compound & method & standard entropy [cal/(mol K)] \\
\hline
NbI5 (298 K) & experiment & 82 \\
Sb2O3 (cubic, 298 K) & experiment & 28 \\
CoSi (298 K) & experiment & 10 \\
V2O5 (Pmmn, 298.15 K) & experiment & 31 \\